Values from experiment

[measured] Fe0.91C0.09 (martensite, Fe with nn or nnn C (Fenn + Fennn), for Fe, 77 K): quadrupole splitting = 0.063 mm/s